compound & method & elastic constant C12 [GPa] \\
\hline
Mn2SiO4 (700 K) & experiment & 80.6 \\
BaF2 (Fm-3m, fluorite, adiabatic, 295 K) & experiment & 38.54 \\
LiNbO3 (299 K) & experiment & 54.72 \\
Tl (300 K) & experiment & 35.4 \\
CoO (110 K) & experiment & 183 \\
NaCl (halite, 300 K) & experiment & 11.94 \\
KH2PO4 (tetragonal, 298 K) & experiment & -5.5 \\
KB5O8(H2O)4 (293 K) & experiment & 22.9 \\
YNi2B2C (77 K) & experiment & 143.9 \\
NaBr (Fm-3m, NaCl structure, adiabatic, 4.2 K) & experiment & 9.86 \\
Ag (cubic, adiabatic, 298 K) & experiment & 92 \\
W (cubic, 2073 K) & experiment & 208.85 \\
CaMoO4 (tetragonal, 293 K) & experiment & 64.8 \\
NaAlSi2O6 (jadeite, 298 K) & experiment & 94 \\
Be2SiO4 (phenacite, 298 K) & experiment & 148 \\
LiF (cubic, 298 K) & experiment & 46 \\
Cu (Fm-3m, fcc, 298 K) & experiment & 121.5 \\
Mn3Al2Si3O12 (Ia-3d, spessartite, garnet, 95 mol% spessartite, 298 K) & experiment & 113.5 \\
Al2O3 (R-3c, sapphire) & experiment & 162.6 \\
Pb (Fm-3m, fcc, 80 K) & experiment & 44.83 \\
GaAs (F-43m, β-ZnS type, 298 K) & experiment & 53.72 \\
GaAs (cubic, adiabatic, 298 K) & experiment & 54 \\
NaCl (Fm-3m, rocksalt) & experiment & 12.5 \\
Ge (diamond) & experiment & 47.9 \\
Ag (cubic, 300 K) & experiment & 93.67 \\
TiO2 (P42/mnm, rutile) & experiment & 180.8 \\
Sn (Fd-3m, diamond) & experiment & 29 \\
FeO (cubic, zero-pressure intercept of linear fit below 4.7 GPa) & experiment & 121 \\
SiC (β, 298 K) & experiment & 142 \\
PbTe (200 K) & experiment & 6.09 \\
Al2O3 (R-3c, sapphire, synthetic, 293 K) & experiment & 163.6 \\
(ZrO2)0.8891(Y2O3)0.1109 (cubic, 473 K) & experiment & 101 \\